Measured properties

- CuInS2 (free exciton A, In-rich p-type): exciton binding energy (experimental) 20 meV